Reported measurements

compound, source, density [g/cm³]
"IrBiTe (pyrite-type derivative, 298 K)", lab-measured, 12.79
"BaDy2S4 (Pnma, CaFe2O4 type)", lab-measured, 5.48